compound, source, density [g/cm³]
K2O, lab-measured, 2.35
"Si3N4 (amorphous, film, PECVD film, hydrogenated)", lab-measured, 2.8
YB6 (288 K), lab-measured, 3.72
"Ni76P24 (amorphous, electrodeposited, 298 K)", lab-measured, 7.8
"OsBiSe (P21/c, arsenopyrite type, 298 K)", lab-measured, 12.54
"Ti (P63/mmc, α (hcp), 298 K)", lab-measured, 4.508
"K2Mn2(SO4)3 (P213, langbeinite type, 289 K)", lab-measured, 3.017
"AgAsS2 (C2/c, smithite)", lab-measured, 4.88
ZrO2 (300 K), lab-measured, 5.82
NH4Pr(SO4)2(H2O)4 (290 K), lab-measured, 2.531
Ca3N2 (β), lab-measured, 2.64
"CaSO4(H2O)2 (gypsum, given as specific gravity)", lab-measured, 2.3